Values from experiment

[measured] Pb3Sn4FeSb2S14 (at 700 nm, cylindrite, R2, higher of two polarisations): reflectance = 33.8 %
[measured] Al (at 193 nm): reflectance = 92.6 %